Values from experiment

- Rb2MnI2Cl2 (I4/mmm, K2NiF4 type): unit cell (experimental) a = 5.16 Å, c = 17.84 Å
- (NH4)2BaFe(NO2)6 (J2_1 or related): unit cell (experimental) a = 10.52 Å
- LiClO4(H2O)3 (H4_18 type): unit cell (experimental) a = 7.73 Å, c = 5.43 Å
- MnO (powder, doubled antiferromagnetic supercell, treated as cubic, 80 K): unit cell (experimental) a = 8.85 Å
- Fe0.5Al1.5GeO5 (powder, kyanite, 298 K): unit cell (experimental) a = 7.27 Å, b = 8.08 Å, c = 5.72 Å
- Co (P63/mmc, hcp, zone refined, annealed): unit cell (experimental) a = 2.51 Å, c = 4.07 Å
- NH4F (P63mc, wurtzite (B4)): unit cell (experimental) a = 4.44 Å, c = 7.17 Å
- KCaF3 (GdFeO3 type): unit cell (experimental) a = 6.16 Å, b = 6.21 Å, c = 8.76 Å